Measured properties

composition & method & temperature slope of the gap [meV/K] \\
\hline
CdInTe2 (tetragonal (β), conductivity and Hall coefficient) & experiment & -0.254 \\